[experimental] CuO (tenorite, 298 K): formation enthalpy = -37.6 kcal/mol
[experimental] TaC0.99 (contains small unknown amount of dissolved oxygen): formation enthalpy = -35.6 kcal/mol